Values from experiment

According to lab measurements, Al4(PO4)3(OH)3 (trolleite) has a monoclinic angle β of 100 °.
In the laboratory, SrSiF6(H2O)2 (monoclinic) shows a monoclinic angle β of 100 °.
In the laboratory, Cu3(AsO4)2 (lammerite) shows a monoclinic angle β of 112 °.
In the laboratory, Na2(VO)(P2O7) shows a monoclinic angle β of 99 °.
According to lab measurements, NaPdF4 (powder, KBrF4 type, monoclinic) has a monoclinic angle β of 114 °.
In the laboratory, WO3 (powder, monoclinic) shows a monoclinic angle β of 90 °.
According to lab measurements, Al2Si2O5(OH)4(H2O)2 (endellite) has a monoclinic angle β of 100 °.
According to lab measurements, HgTlAs3S6 (simonite) has a monoclinic angle β of 90 °.